Values from experiment

## PbFe0.5Ta0.5O3 (G-type)
Measured results
magnetic order: antiferromagnetic